{"formula": "ZnRb(PO3)3 (orthorhombic)", "source": "lab-measured", "unit cell": "a = 5.126 Å, b = 11.84 Å, c = 12.91 Å"}
{"formula": "ErBa2Cu3O7 (orthorhombic)", "source": "lab-measured", "unit cell": "a = 3.82 Å, b = 3.88 Å, c = 11.66 Å"}